Measured properties

BeO (ceramic, 99.5% pure, 673 K) | measured | thermal conductivity 84 W/(m K)
FeSi2 (293 K) | measured | thermal conductivity 12 W/(m K)
Mg2SiO4 (Pnma, forsterite, Cr4+ doped laser material, 298 K) | measured | thermal conductivity 5 W/(m K)
Zn (473 K) | measured | thermal conductivity 106 W/(m K)
SiO2 (amorphous, film, thermal oxide, density 2220 kg/m3, 298 K) | measured | thermal conductivity 1.3 W/(m K)
BeO (ceramic, 1273 K) | measured | thermal conductivity 21 W/(m K)
SiC (ceramic, commercial dense grade, nil apparent porosity, 473 K) | measured | thermal conductivity 102 W/(m K)
Cu (approximate, building-grade material) | measured | thermal conductivity 390 W/(m K)
Al (99.75% pure, 293 K) | measured | thermal conductivity 229 W/(m K)
SiO2 (amorphous, fused quartz) | measured | thermal conductivity 1.4 W/(m K)
ThO2 (cubic) | measured | thermal conductivity 14 W/(m K)
Eu0.2Yb0.2Ca0.6Mg2Bi2 (P-3m1, CaAl2Si2 type, total, p-type, approximate value, 298 K) | measured | thermal conductivity 1.5 W/(m K)
Bi2TeSe2 (n-type, conductivity 8.3e4 S/m) | measured | thermal conductivity 1.4 W/(m K)
LaFe3CoSb12 (Im-3, filled skutterudite, 298 K) | measured | thermal conductivity 1.6 W/(m K)
Sn (white, 273 to 373 K) | measured | thermal conductivity 63 W/(m K)
In (273 K) | measured | thermal conductivity 87 W/(m K)